Laboratory data

NdB6 (polycrystal, load 980 mN) | lab-measured | Knoop hardness 19.12 GPa